- GaAs (zincblende, 300 K): electron mass (experimental) 0.067 m_e
- Sn (α, density-of-states): electron mass (experimental) 0.0236 m_e
- Ge (conductivity, 300 K): electron mass (experimental) 0.12 m_e
- Ge (Fd-3m, diamond, longitudinal, 300 K): electron mass (experimental) 1.64 m_e